Values from experiment

As measured, CdSe (at 1150 nm, hexagonal, 6mm, uniaxial) is found to have a refractive index of 2.5.

SiO2 (at 589 nm, cristobalite, along c) was studied experimentally, and its refractive index equals 1.5.

YVO4 (I41/amd, along c) was studied experimentally, and its refractive index equals 2.2.

FeAsO4(H2O)2 (Pbca, at 589 nm, scorodite, natural mineral, greatest principal value) was studied experimentally, and its refractive index equals 1.8.

As measured, K8CaSi10O25 (at 589 nm, along c) is found to have a refractive index of 1.5.

As measured, NbSi2 (P6222, at 12398 nm, C40, along c) is found to have a refractive index of 6.1.

As measured, KAl2(PO4)2F(H2O)4 (at 589 nm, least principal value) is found to have a refractive index of 1.5.

As measured, VSi2 (P6222, at 1549.8 nm, C40, along c) is found to have a refractive index of 4.5.

InSb was studied experimentally, and its refractive index equals 4.